Experimental results

Experiments find that Pd (polycrystal) has a work function of 4.8 eV. Experiment gives Nb3B4 (extrapolated to 0 K from linear high-temperature dependence) a work function of 3.88 eV. Experiment gives Lu a work function of 3.14 eV. Experiments find that Ta (Richardson value with A = 60 A/cm2K2) has a work function of 4.07 eV. Experiments find that BaO has a work function of 1.5 eV. Experiments find that Hf (apparent Richardson value, uncorrected for temperature dependence) has a work function of 3.53 eV. Experiment gives Si (cleaved surface, degenerate p-type) a work function of 4.92 eV. Experiment gives MoSi2 (approximate, effective thermionic, 1500 K) a work function of 4.73 eV. Experiments find that Re ((10-10) face, textured ribbon) has a work function of 5.1 eV. Experiment gives C (Fd-3m, diamond, natural diamond) a work function of 4.8 eV. Experiments find that Cu has a work function of 4.68 eV. Experiment gives W (Im-3m, (100) face, bcc) a work function of 4.8 eV.